compound, source, density [g/cm³]
Pb (293 K), experimental, 11.33
PbSO4 (anglesite), experimental, 6.3
SiO2 (keatite), experimental, 2.502
"HAl(UO2)4(PO4)4(H2O)32 (tetragonal, calculated from X-ray cell)", experimental, 2.67
PbCl2, experimental, 5.81
"Se (R-3, rhombohedral Se6 (cyclohexaselenium), X-ray density, 293 K)", experimental, 4.71
"Cu2O (approximate, rounded value)", experimental, 6
"Pd6SnTe2 (I4/mmm, kojonenite)", experimental, 10.07
"Nd7O6(BO3)(PO4)2 (monoclinic, calculated from X-ray cell)", experimental, 6.14
"In2.1Pb4Bi3.9Se13 (orthorhombic, calculated from lattice parameters)", experimental, 7.626
"PbS (Fm-3m, galena, measured specific gravity)", experimental, 7.58
Ag0.9164In0.0836 (298 K), experimental, 10.354